compound & method & Curie temperature [K] \\
\hline
Dy (helimagnetic to ferromagnetic transition) & experiment & 85 \\
Er0.4Pr1.6Co13Fe4 (R-3m, Th2Zn17 type) & experiment & 1140 \\
Ba2FeReO6 (perovskite, ferrimagnetic) & experiment & 300 \\
La0.8Bi0.2MnO3 & experiment & 149 \\
ErAl2 (Fd-3m, C15) & experiment & 14 \\
Ga0.95Mn0.05As (film, low-temperature MBE grown) & experiment & 110 \\
CuCr2O4 & experiment & 135 \\
MnCr2S3Se (Fd-3m, spinel) & experiment & 63 \\
MnP & experiment & 291 \\
La0.5Ca0.3MnO3 (polycrystal, La-deficient, nominal composition) & experiment & 248 \\
MgFe2O4 (ferrimagnetic, quenched) & experiment & 612 \\
Ga0.95Mn0.05As (film, approximate, grown by molecular beam epitaxy) & experiment & 110 \\
La0.8Sr0.2MnO3 (film, perovskite, epitaxial PLD film on LaAlO3(100), measured in 5 kOe) & experiment & 180 \\
Mn3AsN (perovskite, first-order transition, tetragonal below) & experiment & 360 \\
Dy (ferromagnetic to antiferromagnetic transition) & experiment & 88 \\
Fe40Ni40B20 (amorphous) & experiment & 700 \\
Fe0.6Si0.4 (amorphous, film) & experiment & 350 \\
Er (P63/mmc, hcp) & experiment & 18 \\
La0.7Sr0.3Mn0.9Ti0.1O3 (R-3c, polycrystal) & experiment & 266 \\
Fe5GeTe2 & experiment & 276 \\
La0.7Ca0.3MnO3 (approximate) & experiment & 260 \\
MnAl (L1_0) & experiment & 650 \\
La0.6Eu0.05Ca0.3Sr0.05MnO3 (ceramic, perovskite) & experiment & 205 \\
La0.7Sr0.3Mn0.9Ti0.1O3 & experiment & 231 \\